composition	Young's modulus (experimental) [GPa]
Ta (bcc)	191